Task: give the experimental result for Sn (293 K).
Answer: transverse speed of sound 1594 m/s

Task: give the experimental result for (BiS)1.2(TiS2)2 (polycrystal, VT1 mode, governed by interlayer bonding, textured polycrystal, in the basal plane).
Answer: transverse speed of sound 1350 m/s

Task: give the experimental result for K0.47Na0.53NbO3 ([001]C-poled, along [001]).
Answer: transverse speed of sound 4178 m/s

Q: What transverse speed of sound has been measured for TeO2 (P41212, paratellurite, polarised along [1-10], along [110])?
A: 616 m/s.

Task: give the experimental result for MgGa2O4 (Fd-3m, spinel, from measured c44 and density, along [100], 295 K).
Answer: transverse speed of sound 4943 m/s

Q: What transverse speed of sound has been measured for Cu (approximate representative value)?
A: 2300 m/s.

Task: give the experimental result for YS (Fm-3m, polycrystal, NaCl type).
Answer: transverse speed of sound 3181 m/s

Task: give the experimental result for URu2Si2 (tetragonal, polarised along c, along a).
Answer: transverse speed of sound 3127 m/s

Q: What transverse speed of sound has been measured for SiO2 (quartz, slow shear mode C, IT cut (phi 19°, theta 34.3°), along normal to IT cut)?
A: 3550 m/s.

Task: give the experimental result for SiO2 (quartz, AT-cut, thickness shear mode, along AT-cut plate normal).
Answer: transverse speed of sound 3320 m/s

Task: give the experimental result for Gd8.67(SiO4)6O (P63/m, oxyapatite).
Answer: transverse speed of sound 3051.6 m/s

Task: give the experimental result for Sn (polycrystal).
Answer: transverse speed of sound 1600 m/s

Q: What transverse speed of sound has been measured for SiO2 (amorphous, isotropic, derived from tabulated elastic moduli)?
A: 3779 m/s.

Q: What transverse speed of sound has been measured for Au (hard drawn, 293 K)?
A: 1200 m/s.

Task: give the experimental result for Si (Fd-3m, diamond, slow transverse mode, along [110], 298 K).
Answer: transverse speed of sound 4662 m/s

Task: give the experimental result for Fe2O3 (R-3c, hematite, isotropic average, natural mineral).
Answer: transverse speed of sound 4320 m/s

Q: What transverse speed of sound has been measured for Zn (from measured elastic properties)?
A: 2410 m/s.

Q: What transverse speed of sound has been measured for TiB2 (ceramic)?
A: 7000 m/s.

Task: give the experimental result for Al63.5Cu24.5Fe12 (icosahedral quasicrystal).
Answer: transverse speed of sound 3809 m/s

Q: What transverse speed of sound has been measured for Zn4Si2O7(OH)2(H2O) (hemimorphite, single observed shear mode, near b-c plane; along = direction cosines, along [-0.021,0.966,0.256], 298 K)?
A: 2429 m/s.

Task: give the experimental result for AgBiS2 (Fm-3m, cation-disordered rock salt cubic).
Answer: transverse speed of sound 1476 m/s

Task: give the experimental result for Pt (polarised along [001], along [110]).
Answer: transverse speed of sound 1891 m/s

Task: give the experimental result for Fe (electrolytic iron, 298 K).
Answer: transverse speed of sound 3240 m/s

Q: What transverse speed of sound has been measured for Sb (295 K)?
A: 1800 m/s.

Q: What transverse speed of sound has been measured for Cu0.7Zn0.3?
A: 2100 m/s.

Q: What transverse speed of sound has been measured for TiO2 (P42/mnm, rutile, polarized [1-10]; from elastic constants, along [110])?
A: 3378 m/s.

Task: give the experimental result for GaAs (polarised in (100) plane, along [100]).
Answer: transverse speed of sound 3347 m/s

Task: give the experimental result for Al.
Answer: transverse speed of sound 3150 m/s

Task: give the experimental result for Sm0.20Y0.80S (Fm-3m, polycrystal, NaCl type).
Answer: transverse speed of sound 3071 m/s

Q: What transverse speed of sound has been measured for CaAl2Si2O8 (anorthite, average over crystal directions, 298 K)?
A: 3800 m/s.

Q: What transverse speed of sound has been measured for Pt (approximate typical value, 298 K)?
A: 1700 m/s.

Task: give the experimental result for Ca3TaGa3Si2O14 (langasite type, slow shear, along a).
Answer: transverse speed of sound 2776 m/s